| composition | vacancy formation energy [kcal/mol], experimental |
|---|---|
| Pt (average of several measurements, for Pt) | 30 |
| Al | 15 |
| Al | 15.2 |
| H2 (solid, molecular vacancy in solid hydrogen, for H2) | 0.22 |